{"formula": "AgGaS2 (I-42d, chalcopyrite)", "source": "lab-measured", "refractive index": 2.32}
{"formula": "SiO2 (amorphous, film, grown in 1 atm steam at 900 C)", "source": "lab-measured", "refractive index": 1.469}
{"formula": "Ag (at 160 nm, 298 K)", "source": "lab-measured", "refractive index": 0.94}
{"formula": "Al2O3 (artificial alumina, 99.98% pure)", "source": "lab-measured", "refractive index": 1.77}
{"formula": "SiO2 (at 589 nm, α-tridymite, greatest principal value)", "source": "lab-measured", "refractive index": 1.473}
{"formula": "Ca6Si3O11(OH)2 (P-1, at 589 nm, dellaite, sample with 2V = 65 deg, greatest principal value)", "source": "lab-measured", "refractive index": 1.66}
{"formula": "LaBO3 (at 589 nm, least principal value)", "source": "lab-measured", "refractive index": 1.8}
{"formula": "Ta2O5 (alpha, wavelength not clearly stated, least principal value)", "source": "lab-measured", "refractive index": 2.22}